When Si2N2O (ceramic, extrapolated to zero porosity, MgO additive) is measured, the Young's modulus is 230 GPa.